{"formula": "ZrSiO4 (I41/amd, zircon, 298 K)", "source": "lab-measured", "unit cell": "a = 6.604 Å, c = 5.979 Å"}
{"formula": "CeGa2 (P6/mmm, C32)", "source": "lab-measured", "unit cell": "a = 4.3 Å, c = 4.31 Å"}
{"formula": "CeMnO3 (GdFeO3 type, Pbnm setting)", "source": "lab-measured", "unit cell": "a = 5.537 Å, b = 5.557 Å, c = 7.821 Å"}
{"formula": "FeTiH1.9 (γ (monoclinic))", "source": "lab-measured", "unit cell": "a = 4.713 Å, b = 2.834 Å, c = 4.731 Å"}
{"formula": "NaAl(SiO3)2 (jadeite, diopside type)", "source": "lab-measured", "unit cell": "a = 9.409 Å, b = 8.564 Å, c = 5.22 Å"}
{"formula": "Fe2Sc (P63/mmc, MgZn2 type, low-temperature phase)", "source": "lab-measured", "unit cell": "a = 4.937 Å"}
{"formula": "Sm0.8Zr0.2Fe10Si2 (I4/mmm, powder, ThMn12 type, nominal composition)", "source": "lab-measured", "unit cell": "a = 8.421 Å, c = 4.747 Å"}
{"formula": "PrFe6.4Mn5.6 (I4/mmm, ThMn12 type)", "source": "lab-measured", "unit cell": "a = 8.552 Å, c = 4.789 Å"}